Values from experiment

- PdMnF6 (R-3c, VF3 type): unit cell (experimental) a = 5 Å, c = 13.93 Å
- V55Fe6.4Ti19.5Cr19.1 (Im-3m, bcc): unit cell (experimental) a = 3.03 Å